Measured properties

compound & method & size of the conduction band offset [eV] \\
\hline
HfO2 (film, on Si(100), from measured gap and valence offset with Si gap 1.12 eV, with Si, HfO2's edge is higher) & experiment & 1.91 \\
Al0.25Ga0.75N (with GaN) & experiment & 0.36 \\
In0.52Al0.48As (lattice matched to InP, with In0.53Ga0.47As) & experiment & 0.5 \\
Al2O3 (film, ALD Al2O3 on PLD film, type I, with (Al0.5Ga0.5)2O3, Al2O3's edge is higher) & experiment & 0.92 \\
ZrO2 (approximate, with Si, ZrO2's edge is higher) & experiment & 1.5 \\
Al0.3Ga0.7As (approximate, read from graph of experimental values, with GaAs) & experiment & 0.21 \\
In0.52Al0.48As ((100) face, average, InGaAs on InAlAs(100), with In0.53Ga0.47As) & experiment & 0.47 \\
GaAs (surface-activated bonded p+-GaAs/n-SiC, annealed at 400 C, approximate, with SiC, 298 K) & experiment & 0 \\
MoS2 (atomically thin van der Waals heterostructure, with WSe2) & experiment & 0.76 \\
Si3N4 (amorphous, film, approximate, with Si, Si3N4's edge is higher) & experiment & 2.1 \\
SiO2 (approximate, gate oxide on Si, with Si, SiO2's edge is higher) & experiment & 3.2 \\
HfSiO4 (with Ga2O3, HfSiO4's edge is higher) & experiment & 2.38 \\
GaAs (n-N isotype heterojunction, with Al0.3Ga0.7As, Al0.3Ga0.7As's edge is higher) & experiment & 0.248 \\
SiO2 (amorphous, film, tunnelling barrier from n+ poly-Si gate, with Si, SiO2's edge is higher) & experiment & 3.2 \\
Si (with HfO2) & experiment & 1.7 \\
InP ((110) face, amorphous Ge overlayer, with Ge) & experiment & 0.04 \\